Na2SrSiS4 has a wider band gap (3.87 eV) than Ce2SiS5 (2.34 eV).